UIr2Zn20 is metallic, so its band gap is 0 eV.

Be5Ir is metallic, so its band gap is 0 eV.